Experimental results

- SiO2 (quartz): Young's modulus (measured) 96 GPa
- Si3N4 (ceramic, typical sintered body): Young's modulus (measured) 305 GPa
- Cu (polycrystal, Poisson's ratio taken as 0.33): Young's modulus (measured) 140 GPa
- Al2O3 (whisker, along its length): Young's modulus (measured) 450 GPa